Measured properties

| formula | refractive index, lab-measured |
|---|---|
| CaSO4 (Cmcm, at 589 nm, anhydrite, natural mineral, greatest principal value) | 1.615 |
| MnSiO3 (at 589 nm, rhodonite, natural mineral, Pajsberg, may contain Ca, greatest principal value) | 1.733 |
| CaAl2Si2O8 (at 589 nm, uniaxial positive form, along c) | 1.59 |
| CaMg0.6Al0.8Si1.6O6 (at 589 nm, clinopyroxene, least principal value) | 1.684 |